Laboratory data

Be (P63/mmc, hcp, 300 K) | experimental | elastic constant C66 133 GPa
Cd (hexagonal) | experimental | elastic constant C66 36 GPa
MgSiO3 (perovskite) | experimental | elastic constant C66 147 GPa
Na0.71Ca0.29Al1.29Si2.71O8 (plagioclase, natural An29, finely twinned, treated as monoclinic, X=a Y=b Z=c*) | experimental | elastic constant C66 34 GPa
Mg0.845Fe0.152SiO3 (orthorhombic pyroxene, 298 K) | experimental | elastic constant C66 78 GPa
CaCO3 (aragonite) | experimental | elastic constant C66 43 GPa
AgGaS2 (I-42d, chalcopyrite) | experimental | elastic constant C66 31 GPa